Values from experiment

According to lab measurements, CdS (undoped, 300 K) has a hole mobility of 10 cm²/(V s).
In the laboratory, CuCrO2 (film, 1.2e+19 carriers per cm³, 298 K) shows a hole mobility of 0.25 cm²/(V s).
In the laboratory, Cd4Sb3 (β) shows a hole mobility of 110 cm²/(V s).
In the laboratory, ZnSe (5e+09 carriers per cm³, p-type, Zn vacancies) shows a hole mobility of 25 cm²/(V s).
In the laboratory, InAs (low field, intrinsic or lightly doped, 300 K) shows a hole mobility of 500 cm²/(V s).
According to lab measurements, C (Fd-3m, diamond, boron-implanted, cold implantation and rapid annealing at 1723 K) has a hole mobility of 400 cm²/(V s).
According to lab measurements, Si (p-type, heavily B-implanted layer (2e16 cm-2), annealed 1150 C for 2 min, Hall) has a hole mobility of 28 cm²/(V s).
In the laboratory, Hg0.79Cd0.21Te (1.8e+16 carriers per cm³, p-type, vacancy doped, bulk, annealed 320 C 10 min, Hall, 77 K) shows a hole mobility of 300 cm²/(V s).
In the laboratory, Si (Fd-3m, cubic, heavy holes, 300 K) shows a hole mobility of 480 cm²/(V s).
In the laboratory, Mg3Sb2 (polycrystal, 1.8e+18 carriers per cm³, ball milled, spark plasma sintered, 298 K) shows a hole mobility of 28.3 cm²/(V s).
According to lab measurements, GaP (F-43m, sphalerite, 298 K) has a hole mobility of 100 cm²/(V s).
According to lab measurements, B (tetragonal, 298 K) has a hole mobility of 1 cm²/(V s).